Laboratory data

By experiment, one obtains for C (polycrystal, graphite, pyrolytic graphite, highly oriented, processed below 2500 C, along c, 2478 K) a thermal conductivity of 1.3 W/(m K).
By experiment, one obtains for Pt (total, at twice the Debye temperature) a thermal conductivity of 73 W/(m K).
Measurements on GaAs (2e+16 carriers per cm³, n-type, carrier density at 77 K, 300 K) yield a thermal conductivity of 58 W/(m K).
By experiment, one obtains for Si (polycrystal) a thermal conductivity of 70 W/(m K).
Measurements on TiO2 (P42/mnm, rutile, average over crystal directions, 298 K) yield a thermal conductivity of 8.3 W/(m K).
Measurements on Bi (lattice part, in the basal plane, 80 K) yield a thermal conductivity of 11 W/(m K).
Measurements on Mg2SiO4 (Pnma, forsterite, 773 K) yield a thermal conductivity of 3.1 W/(m K).
By experiment, one obtains for NiAl (873 K) a thermal conductivity of 76 W/(m K).
By experiment, one obtains for Ag (773 K) a thermal conductivity of 391 W/(m K).
By experiment, one obtains for BeO (bromellite, in the basal plane) a thermal conductivity of 370 W/(m K).
Measurements on W (381 um diameter fiber) yield a thermal conductivity of 168 W/(m K).
By experiment, one obtains for Sn (β, 273.15 K) a thermal conductivity of 63 W/(m K).